Laboratory data

Q: What melting point has been measured for CdCl2?
A: 562 °C.

Task: give the experimental result for S (orthorhombic, very rapidly heated).
Answer: melting point 112.8 °C

Q: What melting point has been measured for Hf?
A: 2225 °C.

Task: give the experimental result for Na1.6Ca0.2Al2Si5.2O14.4 (oligoclase).
Answer: melting point 1250 °C

Q: What melting point has been measured for Na2CO3?
A: 860 °C.

Q: What melting point has been measured for Na2SO4(H2O)10 (incongruent)?
A: 32 °C.

Task: give the experimental result for HgBr2 (orthorhombic).
Answer: melting point 236 °C

Q: What melting point has been measured for ZnS?
A: 1745 °C.

Task: give the experimental result for PbMoO4.
Answer: melting point 1062 °C

Task: give the experimental result for SnF2.
Answer: melting point 210 °C

Task: give the experimental result for NiBr2 (above the 1 atm sublimation temperature).
Answer: melting point 963 °C

Q: What melting point has been measured for AlCl3 (at 1700 mm Hg)?
A: 193 °C.

Q: What melting point has been measured for Li2S?
A: 1370 °C.

Task: give the experimental result for BeO (ceramic, α, hexagonal, about 99% pure).
Answer: melting point 2570 °C

Q: What melting point has been measured for NaAl11O17 (P63/mmc, β-alumina, Na2O-rich, 6.2-6.8% Na2O)?
A: 2000 °C.

Q: What melting point has been measured for P2S6?
A: 314 °C.

Q: What melting point has been measured for CuCl2?
A: 628 °C.

Task: give the experimental result for ZnF2 (P42/mnm, rutile).
Answer: melting point 947 °C

Q: What melting point has been measured for TiN (some evidence of decomposition)?
A: 2950 °C.

Q: What melting point has been measured for Na2S?
A: 1180 °C.

Task: give the experimental result for BaCl2BaF2.
Answer: melting point 1008 °C

Q: What melting point has been measured for YSi (incongruent)?
A: 1835 °C.

Q: What melting point has been measured for Ti3Al (P63/mmc, D0_19)?
A: 1680 °C.

Q: What melting point has been measured for S (monoclinic β)?
A: 119 °C.

Q: What melting point has been measured for CeB4 (tetragonal)?
A: 2380 °C.

Task: give the experimental result for CdSe (P63mc, wurtzite).
Answer: melting point 1239 °C

Q: What melting point has been measured for Na2B8O13 (monoclinic)?
A: 816 °C.

Q: What melting point has been measured for Ni (Fm-3m, polycrystal, fcc, 99.97% min purity)?
A: 1454 °C.

Q: What melting point has been measured for B4C (approximate)?
A: 2400 °C.

Task: give the experimental result for PtAs2.
Answer: melting point 1500 °C

Task: give the experimental result for SeF6 (under own vapour pressure, sublimes below melting point at 1 atm).
Answer: melting point -34.6 °C

Q: What melting point has been measured for BeBr2?
A: 509 °C.